Measured properties

formula	heat capacity (measured) [J/(mol K)]
P (red V, 298.15 K)	21.187
KHSO4 (mean over the temperature range, 292 to 324 K)	139
ZrBr2 (298 K)	86.7
LiF	42.3